Reported measurements

Researchers measured ZrBr3 (for Zr-Br) and found that its bond length is 2.676 Å.
When TiO2 (I41/amd, anatase, 4 of 6 bonds, for Ti-O) is measured, the bond length is 1.937 Å.